Experiment gives Zn (P63/mmc, hcp, for Zn, along c, 513 to 683 K) a diffusion prefactor D0 of 0.13 cm²/s.
Experiments find that Co (Fm-3m, fcc, for C) has a diffusion prefactor D0 of 0.5 cm²/s.
Experiments find that Fe (γ, for C, 1123 to 1578 K) has a diffusion prefactor D0 of 0.23 cm²/s.
Experiments find that Ti (for C, 1673 to 1873 K) has a diffusion prefactor D0 of 0.00302 cm²/s.
Experiments find that Ag (for Se, 759 to 1109 K) has a diffusion prefactor D0 of 0.285 cm²/s.
Experiments find that U (polycrystal, γ, least squares fit to three measurements, for U, 1076 to 1342 K) has a diffusion prefactor D0 of 0.00119 cm²/s.
Experiment gives Si (intrinsic, low impurity concentration, for As) a diffusion prefactor D0 of 22.9 cm²/s.
Experiment gives Cu0.735Zn0.265 (for Cu, 1068 to 1163 K) a diffusion prefactor D0 of 0.85 cm²/s.
Experiments find that Ti (for O) has a diffusion prefactor D0 of 50 cm²/s.
Experiments find that CoSi2 (bulk (lattice) diffusion, approximate, for B) has a diffusion prefactor D0 of 0.09 cm²/s.
Experiments find that Mo0.55W0.45 (polycrystal, for Mo, 2173 to 2673 K) has a diffusion prefactor D0 of 0.12 cm²/s.
Experiments find that Fe (bcc, for C) has a diffusion prefactor D0 of 0.0039 cm²/s.
Experiments find that Au (for Pt, 973 to 1273 K) has a diffusion prefactor D0 of 0.095 cm²/s.
Experiment gives W (Im-3m, bcc, for W, 2042 to 2819 K) a diffusion prefactor D0 of 15.3 cm²/s.
Experiments find that Pd (Fm-3m, fcc, for Pd, 1333 to 1773 K) has a diffusion prefactor D0 of 0.205 cm²/s.
Experiment gives Nb (polycrystal, for C, 1373 to 1673 K) a diffusion prefactor D0 of 0.0932 cm²/s.
Experiments find that Mg2SiO4 (olivine, M1 site, intrinsic region, for Fe, along c, 1398 to 1473 K) has a diffusion prefactor D0 of 0.056 cm²/s.
Experiment gives CaMgSi2O6 (diopside, QFM oxygen buffer, for Yb, in the basal plane) a diffusion prefactor D0 of 0.229 cm²/s.
Experiments find that Ni (volume diffusion, 63Ni tracer, for Ni, 1422 to 1663 K) has a diffusion prefactor D0 of 1.39 cm²/s.
Experiments find that Fe0.5Ni0.5 (Fm-3m, gamma, chemical interdiffusion, for Ni, 1273 to 1563 K) has a diffusion prefactor D0 of 41.5 cm²/s.
Experiment gives Cu (polycrystal, for Zn, 1073 to 1313 K) a diffusion prefactor D0 of 0.24 cm²/s.
Experiments find that Ag0.5Au0.5 (for Ag, 903 to 1283 K) has a diffusion prefactor D0 of 0.19 cm²/s.
Experiments find that Ni (fcc, second term of two-exponential fit, for Ni) has a diffusion prefactor D0 of 370 cm²/s.
Experiments find that Ti0.88Al0.12 (β, interdiffusion, for Al, 1256 to 1523 K) has a diffusion prefactor D0 of 9e-05 cm²/s.
Experiments find that Si (intrinsic, for B) has a diffusion prefactor D0 of 13 cm²/s.
Experiments find that Mo (self-diffusion, for Mo) has a diffusion prefactor D0 of 0.1 cm²/s.
Experiment gives Ti (Im-3m, β, above about 1200 C, for Cr) a diffusion prefactor D0 of 14 cm²/s.
Experiments find that U (gamma, for Cu, 1059 to 1312 K) has a diffusion prefactor D0 of 0.002 cm²/s.
Experiments find that Si (intrinsic, for As) has a diffusion prefactor D0 of 13 cm²/s.
Experiments find that Si (for Ti, 1223 to 1473 K) has a diffusion prefactor D0 of 0.0145 cm²/s.
Experiment gives Fe (Fm-3m, polycrystal, γ, for U, 1223 to 1348 K) a diffusion prefactor D0 of 7e-05 cm²/s.
Experiments find that Co (polycrystal, paramagnetic, for Ni, 1465 to 1570 K) has a diffusion prefactor D0 of 0.1 cm²/s.